Task: give the experimental result for CaF2 (293 K).
Answer: thermal conductivity 8 W/(m K)

Q: What thermal conductivity has been measured for Al (highest-purity specimen, 100 K)?
A: 300 W/(m K).

Q: What thermal conductivity has been measured for Tl (500 K)?
A: 42 W/(m K).

Q: What thermal conductivity has been measured for Zn (99.995% purity)?
A: 120 W/(m K).

Q: What thermal conductivity has been measured for C (diamond, 298 K)?
A: 900 W/(m K).

Q: What thermal conductivity has been measured for S (α, at STP)?
A: 0.269 W/(m K).

Q: What thermal conductivity has been measured for Gd2Zr2O7 (Fd-3m, pyrochlore, 1473 K)?
A: 1.6 W/(m K).

Q: What thermal conductivity has been measured for Zn (hexagonal)?
A: 120 W/(m K).